Laboratory data

- SrSO4 (at 589 nm, celestine, orthorhombic): refractive index (measured) 1.624
- SiO2 (amorphous, fused silica, fiber): refractive index (measured) 1.459
- Pb5(AsO4)3Cl (at 589 nm, mimetite): refractive index (measured) 2.12
- ZnS (F-43m, at 656 nm, sphalerite, 286 K): refractive index (measured) 2.3461
- Cr2O3 (visible): refractive index (measured) 2.551
- Fe (at 4762 nm): refractive index (measured) 5.3
- ZnS (P63mc, at 589.3 nm, wurtzite, in the basal plane, 293 K): refractive index (measured) 2.356
- ZrSiO4 (at 589 nm, zircon, natural hyacinth, Ceylon, in the basal plane): refractive index (measured) 1.9239